## Cu (1300 K)
Measured results
thermal conductivity: 3.34 W/(cm K)

## Nd (α, 298 K)
Measured results
thermal conductivity: 0.165 W/(cm K)